Laboratory data

When Ba3MgNb2O9 (ceramic, perovskite, at 9.9 GHz, 2 mol% Mn added) is measured, the static permittivity is 32.
Researchers measured NH4H2PO4 (low frequency, along c) and found that its static permittivity is 15.
When CdTe (F-43m, sphalerite) is measured, the static permittivity is 10.
Researchers measured NH4Cl (solid, at 2 MHz, 298 K) and found that its static permittivity is 7.
Researchers measured BeO (P63mc, wurtzite) and found that its static permittivity is 7.2.
Researchers measured RbBr (low temperature) and found that its static permittivity is 4.5.
Researchers measured YErBaCuO5 (ceramic, at 10.6 GHz) and found that its static permittivity is 13.
When SiO2 (amorphous, vitreous silica, 293 K) is measured, the static permittivity is 3.8.
When Al2O3 (ceramic, 99.5% pure alumina, at 1 MHz, 298 K) is measured, the static permittivity is 9.7.
When Bi2La2Ti3O12 (ceramic, at 100 kHz) is measured, the static permittivity is 101.
When MgO (at 1 kHz, 300 K) is measured, the static permittivity is 9.6.
Researchers measured BaBi2Ta2O9 (film, orthorhombic layered perovskite, solution-deposited on Pt, 10% excess Bi, annealed at 700 C) and found that its static permittivity is 283.
Researchers measured Mg2SiO4 (ceramic, at microwave frequency) and found that its static permittivity is 6.8.
When LiNbO3 (R3c, clamped (constant strain), along a) is measured, the static permittivity is 44.
When Bi12SiO20 is measured, the static permittivity is 42.
Researchers measured Bi1.733Zn0.733Nb1.333O6.67 (ceramic, at 4.8 GHz) and found that its static permittivity is 101.